Measured properties

- BaTiO3 (ceramic, 298 K): piezoelectric coefficient d15 (measured) 260 pC/N
- LiTaO3 (corundum, 298 K): piezoelectric coefficient d15 (measured) 26 pC/N
- Ba2NaNb5O15: piezoelectric coefficient d15 (measured) 42 pC/N
- BaTiO3 (ceramic, tetragonal, 298 K): piezoelectric coefficient d15 (measured) 270 pC/N